Experimental results

Experiment gives CuSO4 (at 589 nm, chalcocyanite) a refractive index of 1.733. Experiments find that Al2O3 (R-3c, at 3800 nm, sapphire, in the basal plane) has a refractive index of 1.6837. Experiments find that Ge (approximate) has a refractive index of 4. Experiments find that Ca(NO3)2(H2O)4 (at 589 nm, nitrocalcite, greatest principal value) has a refractive index of 1.504. Experiment gives CaAl2Si2O8 (at 589 nm, biaxial negative form, middle principal value) a refractive index of 1.5832. Experiments find that Si (Fd-3m, at 1500 nm, diamond, 300 K) has a refractive index of 3.485. Experiment gives GaAs (F-43m, at 870 nm, zincblende) a refractive index of 3.6. Experiments find that Na2CO3(H2O)10 (at 589 nm, soda (natron), middle principal value) has a refractive index of 1.425. Experiment gives GaAs a refractive index of 3.43. Experiments find that SbSI (typical value, greatest principal value) has a refractive index of 3.8. Experiments find that Ca2Cu5Sb(AsO4)4(OH)6Cl(H2O)6 (C2/m, at 589 nm, richelsdorfite, middle principal value) has a refractive index of 1.765. Experiment gives CaZnSiO3(OH)2 (at 589 nm, clinohedrite, greatest principal value) a refractive index of 1.669. Experiments find that Ca3Si3.5Be2.5O11(OH)3 (P-421m, at 589 nm, hydroxylgugiaite, along c) has a refractive index of 1.632. Experiments find that Na2S2O6(H2O)2 (at 589 nm, middle principal value) has a refractive index of 1.4953. Experiments find that PbMoO4 (at 589 nm, wulfenite, along c) has a refractive index of 2.304. Experiment gives EuSO4 (Pnma, at 589 nm, BaSO4 type, least principal value) a refractive index of 1.666. Experiments find that Ca3Al2(SiO4)3 (at 589 nm, grossular) has a refractive index of 1.734. Experiment gives KClO4 (at 656 nm, orthorhombic, middle principal value) a refractive index of 1.4718. Experiment gives Se (at 10600 nm, trigonal, in the basal plane, 296 K) a refractive index of 2.64. Experiment gives K6Nd4(SO4)9(H2O)8 (C2/c, at 591 nm, monoclinic, middle principal value, 298 K) a refractive index of 1.556. Experiments find that MgCa(SiO3)2 (at 589 nm, middle principal value) has a refractive index of 1.6795. Experiment gives Au (at 1550 nm) a refractive index of 0.174. Experiment gives K2Pb2Si2O7 (at 589 nm, in the basal plane) a refractive index of 1.93. Experiment gives YbF3 (film, at 600 nm, electron-beam evaporated) a refractive index of 1.52. Experiments find that Pt(NH3)2(NO2)2Br(OH) (isomer with NH3 trans to NO2, middle principal value) has a refractive index of 1.823. Experiments find that MgAl2O4 (at 589 nm, spinel) has a refractive index of 1.7155. Experiments find that LiAlSi2O6 (at 589 nm, β-spodumene, in the basal plane) has a refractive index of 1.518. Experiment gives Sc2SiO5 (C2/c, monoclinic C2/c, greatest principal value) a refractive index of 1.86. Experiment gives Ag3SbS3 (at 10600 nm, pyrargyrite, in the basal plane) a refractive index of 2.7352. Experiments find that SiO2 (amorphous, at 410 nm) has a refractive index of 1.468. Experiment gives ZnSiAs2 (I-42d, at 2000 nm, in the basal plane) a refractive index of 3.2405. Experiment gives MgF2 (film, antireflection layer) a refractive index of 1.39.